Laboratory data

When SiC (hexagonal (4H, 6H), one value given for both 4H and 6H) is measured, the elastic constant C33 is 565 GPa.

Researchers measured H2O (ice, adiabatic, 257 K) and found that its elastic constant C33 is 15 GPa.

Researchers measured Co (P63/mmc, hcp, 298 K) and found that its elastic constant C33 is 358 GPa.

When Al2O3 (R-3c, sapphire) is measured, the elastic constant C33 is 492 GPa.

When Y (P63/mmc, α, hcp, adiabatic, 300 K) is measured, the elastic constant C33 is 79 GPa.

Researchers measured CO (β, 68 K) and found that its elastic constant C33 is 2.1 GPa.

Researchers measured Ca10(PO4)6F2 (apatite) and found that its elastic constant C33 is 178 GPa.

Researchers measured Hf (P63/mmc, hcp, contains 4.1 mass% Zr, 73 K) and found that its elastic constant C33 is 204 GPa.

Researchers measured Dy (P63/mmc, hcp) and found that its elastic constant C33 is 79 GPa.

Researchers measured AlN (P63mc, wurtzite) and found that its elastic constant C33 is 398 GPa.

When Ru (P63/mmc, hcp, 298 K) is measured, the elastic constant C33 is 624 GPa.

When Sb (trigonal) is measured, the elastic constant C33 is 45 GPa.

Researchers measured Te (trigonal) and found that its elastic constant C33 is 72 GPa.

Researchers measured RbTiOPO4 (orthorhombic) and found that its elastic constant C33 is 175 GPa.

When BeO (P63mc, wurtzite, 298 K) is measured, the elastic constant C33 is 492 GPa.

Researchers measured S (α-S) and found that its elastic constant C33 is 18 GPa.

Researchers measured Mg1.8Fe0.2SiO4 (olivine, 1500 K) and found that its elastic constant C33 is 192 GPa.

When Mg2SiO4 (forsterite, 1700 K) is measured, the elastic constant C33 is 188 GPa.

Researchers measured PbMoO4 and found that its elastic constant C33 is 92 GPa.

Researchers measured Te (295 K) and found that its elastic constant C33 is 72 GPa.

When Li2GeO3 (293 K) is measured, the elastic constant C33 is 150 GPa.

When Mg (hexagonal, adiabatic, 298 K) is measured, the elastic constant C33 is 62 GPa.

Researchers measured CdSe (hexagonal, 298 K) and found that its elastic constant C33 is 84 GPa.

Researchers measured U (α, orthorhombic) and found that its elastic constant C33 is 267 GPa.